Values from experiment

K2S2O6 (at 313 nm, along c, 298 K) was studied experimentally, and its refractive index equals 1.568.
Ca3SiO5 (at 589 nm, triclinic, least principal value) was studied experimentally, and its refractive index equals 1.718.
As measured, Mn (at 548.6 nm) is found to have a refractive index of 2.39.
Ca4H(PO4)3(H2O)2.5 (at 589 nm, greatest principal value, 298 K) was studied experimentally, and its refractive index equals 1.585.
As measured, Pb5(AsO4)3Cl (at 589 nm, mimetite, along c) is found to have a refractive index of 2.13.
As measured, CeO2 (film, evaporated film, representative value) is found to have a refractive index of 2.3.
As measured, HfSe2 is found to have a refractive index of 2.84.
GaSb (at 4000 nm) was studied experimentally, and its refractive index equals 3.83.
As measured, CaMgSi2O6 (at 589 nm, diopside, least principal value) is found to have a refractive index of 1.68.
CaFeSi2O6 (C2/c, at 589 nm, hedenbergite, natural crystal from Tunaberg, middle principal value) was studied experimentally, and its refractive index equals 1.7366.
As measured, KCa4FSi8O20(H2O)8 (apophyllite, Tl light, sample isotropic in Na light, along c) is found to have a refractive index of 1.5438.
As measured, SiO2 (at 589 nm, α-cristobalite, in the basal plane) is found to have a refractive index of 1.487.
As measured, MgSO4(H2O)4 (P21/c, at 589 nm, starkeyite, middle principal value) is found to have a refractive index of 1.491.
KClO3 (at 589 nm, monoclinic, lower of two listed indices) was studied experimentally, and its refractive index equals 1.409.
Na5Al3F14 (at 589 nm, chiolite, single listed index) was studied experimentally, and its refractive index equals 1.349.
As measured, SiO2 (at 10000 nm, quartz, along c) is found to have a refractive index of 2.5723.
As measured, AgCl (at 10340 nm) is found to have a refractive index of 1.9788.
As measured, BaCl2(H2O)2 (at 589 nm, monoclinic, middle principal value, 298 K) is found to have a refractive index of 1.642.
As measured, ZrSiO4 (zircon, along c) is found to have a refractive index of 2.015.
K6Nd4(SO4)9(H2O)8 (C2/c, at 488 nm, monoclinic, greatest principal value, 298 K) was studied experimentally, and its refractive index equals 1.575.
As measured, KAlSi2O6 (at 589 nm, leucite, single listed value) is found to have a refractive index of 1.51.
As measured, SiO2 (at 589 nm, quartz, single listed index) is found to have a refractive index of 1.54.
As measured, NH4H2PO4 (at 546 nm, paraelectric, point group -42m, along c) is found to have a refractive index of 1.48.
As measured, Sb2O4 (at 589 nm, cervantite, greatest principal value) is found to have a refractive index of 2.04.